When Si (Fd-3m, diamond, Γ1v to valence band maximum) is measured, the valence band width is 12.5 eV.